When SiC (1273 K) is measured, the linear thermal expansion coefficient is 4 10⁻⁶/K.
Researchers measured SnO2 (P42/mnm, cassiterite, along c, 313 K) and found that its linear thermal expansion coefficient is 3.9 10⁻⁶/K.